When Al (film, sputtered thin film in magneto-optical disk stack) is measured, the thermal conductivity is 190 W/(m K).

When C (graphite, 273 to 373 K) is measured, the thermal conductivity is 132 W/(m K).

When ZnO (ceramic, 0% porosity, 298 K) is measured, the thermal conductivity is 35 W/(m K).

When C (fullerene, fcc) is measured, the thermal conductivity is 0.4 W/(m K).

Researchers measured Au0.504Ag0.496 (approximate, composition from weight percent, 373 K) and found that its thermal conductivity is 89 W/(m K).

When AlN (ceramic, substrate ceramic) is measured, the thermal conductivity is 230 W/(m K).

When Ti (P63/mmc, hcp) is measured, the thermal conductivity is 22 W/(m K).

When Si (Fd-3m, 300 K) is measured, the thermal conductivity is 140 W/(m K).

When ThC2 (9.85% total C, 1.07% free C, 298 K) is measured, the thermal conductivity is 24 W/(m K).

Researchers measured Sn (300 K) and found that its thermal conductivity is 67 W/(m K).

Researchers measured Bi (100 K) and found that its thermal conductivity is 16 W/(m K).

Researchers measured Al2O3 (ceramic, 99.5% purity, average of commercial products, 298 K) and found that its thermal conductivity is 29 W/(m K).

When K (293 K) is measured, the thermal conductivity is 97 W/(m K).

Researchers measured C (graphite, pyrolytic graphite, perpendicular to layers, along c, 2000 K) and found that its thermal conductivity is 0.81 W/(m K).

When PbSe (2.7e+19 carriers per cm³, lattice part, p-type, Na and Cl doped, grown with 3 NaCl per PbSe, 630 K) is measured, the thermal conductivity is 0.99 W/(m K).

When ThO2 (sample density 9110 kg/m3, not fully dense, 600 K) is measured, the thermal conductivity is 6.6 W/(m K).

Researchers measured Fe (1073 K) and found that its thermal conductivity is 30 W/(m K).

Researchers measured Al2O3 (sapphire, along c, 422 K) and found that its thermal conductivity is 24 W/(m K).

Researchers measured LiYF4 (undoped, 298 K) and found that its thermal conductivity is 5.3 W/(m K).

When SiC (ceramic, commercial substrate ceramic) is measured, the thermal conductivity is 267 W/(m K).

When U (α, 298 K) is measured, the thermal conductivity is 27 W/(m K).

Researchers measured Al2O3 (ceramic, dense, 293 K) and found that its thermal conductivity is 30 W/(m K).

When Ag (99.9% purity, 293 K) is measured, the thermal conductivity is 407 W/(m K).

When Cu (electrolytic copper, 99.9% Cu) is measured, the thermal conductivity is 395 W/(m K).

Researchers measured Al2O3 (ceramic, corrected to zero porosity, 373 K) and found that its thermal conductivity is 30 W/(m K).

When SiO2 (amorphous, 500 K) is measured, the thermal conductivity is 1.6 W/(m K).

Researchers measured Ho (P63/mmc, hcp) and found that its thermal conductivity is 17 W/(m K).

Researchers measured SrSO4 (celestite, crystal orientation unknown, 373 K) and found that its thermal conductivity is 1.6 W/(m K).

Researchers measured Fe (1273 K) and found that its thermal conductivity is 30 W/(m K).

When Ge (1e+15 carriers per cm³, p-type, Cu-doped, 77 K) is measured, the thermal conductivity is 310 W/(m K).

When Pt0.697Ir0.303 (cold-worked, 300 K) is measured, the thermal conductivity is 16 W/(m K).

Researchers measured Sr(Ti0.2Fe0.2Mo0.2Nb0.2Cr0.2)O3 (perovskite, lattice part, 1100 K) and found that its thermal conductivity is 0.7 W/(m K).